Task: give the experimental result for Cd (P63/mmc, hcp).
Answer: melting point 321.07 °C